| Crystal | E_g (eV) |
|---|---|
| zinc aluminum selenide (ZnAl₂Se₄) | 3.5 |
| zinc diarsenide (ZnAs₂) | 0.92 |
| zinc disulfide (ZnS₂) | 2.7 |
| Na₂ZnSnS₄ | 3.1 |